formula, source, static permittivity
"(Ca0.6La0.2667TiO3)0.5(Li0.5Nd0.5TiO3)0.5 (ceramic, microwave frequency)", measured, 105
"BiFeO3 (film, approximate)", measured, 100
"SiO2 (quartz, at 75 cm wavelength (about 400 MHz), in the basal plane)", measured, 4.32
"Sr3CoTa2O9 (ceramic, perovskite, microwave, 7 GHz)", measured, 23
"Ba3CuNb2O9 (ceramic, tetragonal, approximate, 298 K)", measured, 50
Ga2O3 (β), measured, 10.2
"BaTiO3 (tetragonal, along a, 298 K)", measured, 4000
"Pb0.92La0.08(Zr0.65Ti0.35)0.98O3 (film, MOD film on sapphire, 0.3 um grain size)", measured, 1800